Values from experiment

composition, source, thermal conductivity [W/(m K)]
"Rb (solid at the melting point, 312 K)", experimental, 58
"S (amorphous, plastic sulfur, unstretched, 273 K)", experimental, 0.197
Mg (at STP), experimental, 159
"TiC0.61 (approximate value, 293 K)", experimental, 6.99
CsI (227 K), experimental, 1.414
"SiO2 (α-quartz, 295 K)", experimental, 7.99
"KF (polycrystal, pressed at 8,000 atm, 83 K)", experimental, 23.4
"Sr (from fitted correlation, 800 K)", experimental, 28.62
"Te (along c, 173.2 K)", experimental, 5.1
"Hf (polycrystal, α, 800 K)", experimental, 20.5
"Zn (rolled, 293 K)", experimental, 110
"Ca5In2Sb6 (Pbam, 300 K)", experimental, 1.4
Ge (298 K), experimental, 61.4
"Al (highest-purity specimen, 600 K)", experimental, 232
"Cu0.706Zn0.294 (brass with 30% Zn, taken as weight percent, 273 K)", experimental, 98.6
"Pd (Fm-3m, fcc, 300 K)", experimental, 71.8
"MgAl2O4 (ceramic, 373 K)", experimental, 15.9
"TiC (ceramic, cubic, hot pressed, 3% porosity)", experimental, 17.2
"H2O (P63/mmc, ice Ih, 273.15 K)", experimental, 2.16
"TaC (cubic, 293 K)", experimental, 22.19
TiC (773 K), experimental, 34
"B2O3 (amorphous, 5 K)", experimental, 0.075
"KBr (cubic, 500 K)", experimental, 2.4
Ni (fcc), experimental, 92.1
U3Si (375 K), experimental, 14.9
Pd (298 K), experimental, 70.6
NaCl (250 K), experimental, 8
"AlN (film, 37.7 nm film, 83% N2/Ar, interface resistance separated)", experimental, 3.63
Bi (300 K), experimental, 7.79
"Fe (vacuum-melted pure iron, 298 K)", experimental, 83.7
"PbSe (purest samples, 300 K)", experimental, 1.63
"BeO (ceramic, α, ~99% pure, 373 K)", experimental, 142